Values from experiment

composition, source, bulk modulus [GPa]
"Nb (cubic, 298 K)", measured, 163.78
"CsCl (isothermal, 298 K)", measured, 16.69
Cd (measurement temperature between 1 and 300 K), measured, 46.7
"MgSiO3 (I41/a, garnet)", measured, 154
"Fe3C (ferromagnetic, third-order Birch-Murnaghan fit)", measured, 175.4
"ZrSiO4 (metamict zircon, metamict, adiabatic, Hill average of single-crystal constants, 298 K)", measured, 165.47
"As2Se3 (amorphous, adiabatic)", measured, 14
"Al2SiO5 (sillimanite, Voigt average from single-crystal constants)", measured, 175.1
BN (3-coordinated), measured, 36.7
Ca5(PO4)3OH (hydroxyapatite), measured, 83.9
"Ar (solid, temperature above 0 K)", measured, 2.7
"BeO (P63mc, wurtzite, isothermal, Hill average from single-crystal constants, 298 K)", measured, 247.56
"Sm (polycrystal, 300 K)", measured, 36.3
"SiO2 (hexagonal, Reuss value from single-crystal elastic constants, 873 K)", measured, 56.4
"InSb (F-43m, zincblende, low-temperature limit)", measured, 48
Dy (300 K), measured, 40.1
Zr2(WO4)(PO4)2 (298 K), measured, 61.3
"Fe (adiabatic, 293 K)", measured, 170
"KI (Fm-3m, rock salt, adiabatic, 298 K)", measured, 12.15
Pr (measurement temperature between 1 and 300 K), measured, 30.6
Fe (adiabatic), measured, 172.7
"Mg2SiO4 (Imma, wadsleyite (β))", measured, 160
Au, measured, 172
"NaCl (Fm-3m, halite)", measured, 25